Measured properties

compound & method & unit cell \\
\hline
AgLi (Pm-3m, CsCl type (B2)) & experiment & a = 3.174 Å \\
Pb2O3 (monoclinic) & experiment & a = 7.814 Å, b = 5.627 Å, c = 8.465 Å \\
MgCl2 (chloromagnesite) & experiment & a = 3.632 Å, c = 17.795 Å \\
BCr2 (I4/mcm, C16) & experiment & a = 5.185 Å, c = 4.316 Å \\
Mg2La (Fd-3m, C15) & experiment & a = 8.774 Å \\
Na5Ho9F32 (orthorhombic) & experiment & a = 5.525 Å, b = 39.07 Å, c = 7.814 Å \\
CaAl2Si2O8 (anorthite, 298 K) & experiment & a = 8.18 Å, b = 12.88 Å, c = 14.17 Å \\
Hg3S2(ClO4)2 (hexagonal) & experiment & a = 7.15 Å, c = 17 Å \\
VO (cubic) & experiment & a = 4.062 Å \\
MnTeO3 (orthorhombic high-pressure form, MnSeO3 type) & experiment & a = 6.144 Å, b = 7.787 Å, c = 5.441 Å \\
GaS & experiment & a = 3.59 Å \\
PbFI (P4/nmm, PbFCl type) & experiment & a = 4.235 Å, c = 8.81 Å \\